| formula | size of the valence band offset [eV], measured |
|---|---|
| SrTiO3 (film, oxide grown by MBE, with GaAs, GaAs's edge is higher) | 2.5 |
| ZnSe ((110) face, ZnSe grown on GaAs, with GaAs, GaAs's edge is higher) | 0.94 |
| SrTiO3 ((001) face, face is that of the Si substrate, with Si) | 2.1 |
| InN (cleaved heterojunction, with GaN) | 0.78 |
| Ga2O3 (C2/m, (-201) face, β, ALD amorphous SiO2 on crystal, with SiO2, Ga2O3's edge is higher) | 0.43 |
| ZnSe (amorphous Si on cleaved ZnSe, with Si, Si's edge is higher) | 1.2 |
| SiO2 (amorphous, film, (001) face, face is that of the Si substrate, with Si, Si's edge is higher) | 4.3 |
| SiO2 (amorphous, film, approximate value, with Si) | 4.6 |
| Ga2O3 (SiO2 by PECVD, with SiO2, Ga2O3's edge is higher) | 1 |
| Al2O3 (film, ALD Al2O3 on PLD film, type I, with (Al0.35Ga0.65)2O3, (Al0.35Ga0.65)2O3's edge is higher) | 0.28 |
| CuInSe2 (with CdS, CuInSe2's edge is higher) | 0.9 |
| Si ((100) face, superclean thermal oxide, unannealed, with SiO2) | 4.5 |
| In0.53Ga0.47As (with Al0.52In0.48As, In0.53Ga0.47As's edge is higher, 298 K) | 0.29 |
| AlAs (with Ge, Ge's edge is higher) | 0.86 |
| Ge ((110) face, Ge grown on ZnSe at 300 C, with ZnSe) | 1.5 |
| GaSe (amorphous Si on cleaved GaSe, with Si) | 0.74 |
| InN (on n-type GaN, with GaN) | 1.1 |
| InN (film, wurtzite, after rough correction for strain-induced piezoelectric fields, with AlN, InN's edge is higher) | 1.8 |
| CuBr (with Ge) | 0.7 |
| GaAs ((110) face, with Ge) | 0.56 |
| AlAs (with GaAs, GaAs's edge is higher) | 0.55 |
| Ge ((001) face, Ge deposited by CVD on (001) Si, probably not pseudomorphic, with Si, Ge's edge is higher) | 0.39 |
| Ge (film, (110) face, Ge on GaAs (110) (1x1), 17 A Ge, with GaAs, Ge's edge is higher) | 0.56 |
| HgTe (film, (100) face, average of two growth sequences, non-commutative, with ZnTe) | 0.36 |
| GaP ((110) face, amorphous or crystalline Si on GaP(110), with Si) | 0.8 |
| Si (with SiO2, Si's edge is higher) | 4.3 |
| ZnSe (with GaAs) | 1.1 |
| InAs ((110) face, amorphous Si on InAs(110), with Si, Si's edge is higher) | 0.15 |
| CdSe (Ge overlayer on f substrate, with Ge, Ge's edge is higher) | 1.3 |
| InN (heterojunction listed as InN/AlN; depends on growth order, with AlN) | 1.7 |
| GaN ((0001) face, with AlN) | 0.7 |
| Al0.27Ga0.73As (with GaAs) | 0.12 |